Experiments find that Ti (Im-3m, β (bcc), high-temperature phase) has a unit cell of a = 3.3 Å.
Experiment gives SmCoSi (P4/nmm, PbFCl type) a unit cell of a = 4.01 Å, c = 6.78 Å.
Experiments find that Sb2Te3 (rhombohedral) has a unit cell of c = 30.35 Å.
Experiment gives CuFeS2 (chalcopyrite) a unit cell of a = 5.3 Å, c = 10.43 Å.
Experiments find that La1.6Sr0.2Nd0.2CuO4 (powder, tetragonal) has a unit cell of a = 3.77 Å.
Experiment gives SrCoO3 (perovskite type) a unit cell of a = 7.72 Å.
Experiments find that Zn0.96Ni0.01Co0.03O (P63mc, powder, wurtzite, nominal composition, calcined at 1100 C) has a unit cell of c = 5.2 Å.
Experiments find that CuZn (Pm-3m, β, CsCl type) has a unit cell of a = 2.95 Å.
Experiments find that CsH2AsO4 (298 K) has a unit cell of a = 7.99 Å, c = 7.89 Å.
Experiment gives CaSiN2 (orthorhombic Pbca) a unit cell of a = 5.12 Å, b = 10.21 Å, c = 14.82 Å.
Experiments find that Eu (Im-3m, bcc, 293 K) has a unit cell of a = 4.59 Å.
Experiments find that Ge2Sb2Te5 (stable trigonal) has a unit cell of a = 4.2 Å, c = 17.2 Å.